Experimental results

HIO3 (α) by measurement -> density 4.6 g/cm³
TiC (X-ray (theoretical) density) by measurement -> density 4.9 g/cm³
Mg6(OH)8Si4O10 (antigorite, 298 K) by measurement -> density 2.6 g/cm³
H3BO3 (sassolite) by measurement -> density 1.5 g/cm³
PbMoO4 by measurement -> density 7 g/cm³
Cs2UCl6 by measurement -> density 4 g/cm³
Rb1.72Li0.3Al10.66O17 (β''-Al2O3) by measurement -> density 3.8 g/cm³
LaBr3 by measurement -> density 5.2 g/cm³